Experimental results

Experiments find that BiMnO3 (C2, ceramic, monoclinic perovskite) has a Curie temperature of 105 K.

Experiment gives PrSi2 (α, orthorhombic) a Curie temperature of 10.5 K.

Experiment gives Fe2O3 (γ) a Curie temperature of 863 K.

Experiments find that LaMnSi2 (Cmcm, TbFeSi2 type) has a Curie temperature of 386 K.

Experiment gives BaIrO3 (9R, approximate, weak ferromagnet) a Curie temperature of 180 K.

Experiments find that CoAs0.25S1.75 (approximate) has a Curie temperature of 12 K.

Experiment gives La0.7Sr0.3Mn0.9Zr0.1O3 a Curie temperature of 318 K.

Experiment gives BiMnO3 (C2/c, monoclinic perovskite) a Curie temperature of 102 K.